Reported measurements

- Ni (Fm-3m, fcc): Young's modulus (lab-measured) 200 GPa
- C (diamond): Young's modulus (lab-measured) 1150 GPa
- Fe0.9729Co0.0271 (minor C, Si, Mn, 0.27% Ni impurities, 298 K): Young's modulus (lab-measured) 216 GPa
- V: Young's modulus (lab-measured) 127 GPa
- Zr (α, hcp, along a, 298 K): Young's modulus (lab-measured) 99 GPa
- Cu (typical commercial-purity value): Young's modulus (lab-measured) 117 GPa
- Nd (P63/mmc, approximately A3 (hexagonal)): Young's modulus (lab-measured) 38 GPa
- W (fibre, typical value): Young's modulus (lab-measured) 407 GPa